Reported measurements

Na3KAl4Si4O16 (nepheline, 4He, natural sample, for He) | lab-measured | activation energy of diffusion 131 kJ/mol